Laboratory data

By experiment, one obtains for MoN (hexagonal, theoretical (fully dense) density) a density of 9.18 g/cm³.

By experiment, one obtains for NbC (Fm-3m, NaCl type, theoretical, from lattice constants, 298 K) a density of 7.803 g/cm³.

Measurements on KMg3AlSi3O10(OH)2 (phlogopite, specific gravity) yield a density of 2.75 g/cm³.

By experiment, one obtains for AlN (P63mc, ceramic, wurtzite) a density of 3.27 g/cm³.

By experiment, one obtains for SiC (black abrasive grain, 98.7% SiC) a density of 3.211 g/cm³.

By experiment, one obtains for As2S3 (P21/c, orpiment, measured specific gravity) a density of 3.49 g/cm³.

By experiment, one obtains for BeO (bromellite) a density of 3.02 g/cm³.

Measurements on Cr2O3 (R-3c, eskolaite, X-ray density from lattice constants) yield a density of 5.208 g/cm³.